| formula | superconducting temperature [K], measured |
|---|---|
| Ir | 0.1 |
| YBa2Cu4O8 | 85 |